As measured, NbB2 (298 K) is found to have a formation enthalpy of -251.2 kJ/mol.
TiC (298.15 K) was studied experimentally, and its formation enthalpy equals -184.1 kJ/mol.
As measured, Al2O3 (α-corundum, 298 K) is found to have a formation enthalpy of -1675.3 kJ/mol.
(NH4)2Zn(SO4)2(H2O)6 (298 K) was studied experimentally, and its formation enthalpy equals -3999 kJ/mol.
As measured, Dy2O3 (cubic, 298 K) is found to have a formation enthalpy of -1862.7 kJ/mol.
As measured, CdI2 (298 K) is found to have a formation enthalpy of -204 kJ/mol.
As measured, Nd2(SeO4)3(H2O)5 (298.15 K) is found to have a formation enthalpy of -4524.2 kJ/mol.
Na2B4O7 (298 K) was studied experimentally, and its formation enthalpy equals -3284.9 kJ/mol.